formula & method & bond length [Å] \\
\hline
CaBr2 (rutile type, the other two bonds of the octahedron, for Ca-Br) & experiment & 2.9 \\
ZrSe3 (P21/m, ZrSe3 type, monoclinic, Se2 pair, for Se-Se) & experiment & 2.3 \\
Mn3SnC (cubic, low temperature, magnetically ordered phase, for Mn-Sn) & experiment & 2.8 \\
V4Zn5 (I4/mmm, tI18-V4Zn5 type, for Zn-Zn) & experiment & 2.7 \\
La2NiO4 (K2NiF4 type, in-plane distance within NiO2 sheets, for Ni-O, in the basal plane) & experiment & 1.9 \\
PuMn2 (Fd-3m, Cu2Mg type, for Pu-Pu) & experiment & 3.2 \\
Mg(ClO2)2(H2O)6 (P42mc, shortest, Mg-O(4), for Mg-O) & experiment & 2 \\
GeP3 (R-3m, SnP3 type, for P-P) & experiment & 2.1 \\
Re3B (Cmcm, Re3B type, for Re-B) & experiment & 2.2 \\
BaCl2 (for Ba-Cl) & experiment & 3.2 \\
Gd (for Gd-Gd) & experiment & 3.6 \\
NbS3 (P-1, triclinic, normal form, intrachain anion pair, for S-S) & experiment & 2 \\